Experiment gives Si3N4 (amorphous, approximate, 298 K) a breakdown field of 10 MV/cm.

Experiments find that SiO2 (amorphous, film, rapid thermal oxide, 101 Å thick) has a breakdown field of 13 MV/cm.

Experiments find that SiC (6H) has a breakdown field of 2.4 MV/cm.

Experiments find that SiO2 (amorphous, film, 3.8 nm thermal oxide on Si, TaN electrode) has a breakdown field of 7.8 MV/cm.